compound	work function (experimental) [eV]
W ((310) face)	4.2
Si (n- or p-type)	4.5
C (Fd-3m, diamond, natural diamond)	4.8
LaB6 (polycrystal, mean value after 5 h activation at 1773 K, 1373 K)	2.9
V2O5 ((0-10) face)	6.7
Fe (Im-3m, polycrystal, α, Richardson value with fitted prefactor)	4.5
Mo (Im-3m, (100) face, bcc)	4.4
SrTiO3 ((111) face, polished and annealed)	5.2